{"formula": "Cr (near STP)", "source": "experimental", "density [g/cm³]": 7.15}
{"formula": "MoSi2 (powder)", "source": "experimental", "density [g/cm³]": 6.23}
{"formula": "Sn (bc tetragonal)", "source": "experimental", "density [g/cm³]": 7.3}
{"formula": "AgGaGe4Se10 (orthorhombic γ-phase, calculated from X-ray cell)", "source": "experimental", "density [g/cm³]": 4.7589}
{"formula": "BaTi4O9 (orthorhombic)", "source": "experimental", "density [g/cm³]": 4.55}
{"formula": "Os (at STP)", "source": "experimental", "density [g/cm³]": 22.59}
{"formula": "Dy (Cmcm, α', orthorhombic, α'Dy type, low-temperature phase, below room temperature)", "source": "experimental", "density [g/cm³]": 8.551}
{"formula": "Ca(NH4)2(HPO4)2(H2O) (swaknoite, measured specific gravity)", "source": "experimental", "density [g/cm³]": 1.91}
{"formula": "Ga (printed as specific gravity)", "source": "experimental", "density [g/cm³]": 5.94}
{"formula": "MgY6Si2S14 (hexagonal, calculated from X-ray cell)", "source": "experimental", "density [g/cm³]": 3.745}
{"formula": "B4C (ceramic, hot pressed, under 0.1% apparent porosity, minor secondary phases)", "source": "experimental", "density [g/cm³]": 2.51}
{"formula": "Al9BaNi2 (P6/mmm)", "source": "experimental", "density [g/cm³]": 3.8}